Reported measurements

Researchers measured KYb3F10 (Fm-3m, powder, γ) and found that its unit cell is a = 11.43 Å.
When ZrSi2 (orthorhombic cell, structure proposal disputed) is measured, the unit cell is a = 3.72 Å, c = 3.67 Å.
When Zn4Si2O7(OH)2(H2O) (hemimorphite) is measured, the unit cell is a = 8.38 Å, b = 10.7 Å, c = 5.11 Å.
Researchers measured KAuF4 (I4/mcm, powder, KBrF4 type) and found that its unit cell is a = 5.99 Å, c = 11.38 Å.
When (H(H2O)2)2Tc8Br14 is measured, the unit cell is a = 22.151 Å, b = 9.026 Å, c = 9.396 Å.
Researchers measured Pr3Ni13B2 (P6/mmm, 298 K) and found that its unit cell is c = 10.96 Å.
Researchers measured CsIO4 (orthorhombically distorted scheelite) and found that its unit cell is a = 5.84 Å, b = 6.01 Å, c = 14.36 Å.
When ThGeO4 (I41/a, scheelite (α)) is measured, the unit cell is a = 5.137 Å.